{"formula": "Al3Ti (I4/mmm, powder, DO22)", "source": "measured", "unit cell": "a = 3.854 Å, c = 8.584 Å"}
{"formula": "Ca2BeSi2O7 (P-421m, gugiaite)", "source": "measured", "unit cell": "a = 7.419 Å, c = 4.988 Å"}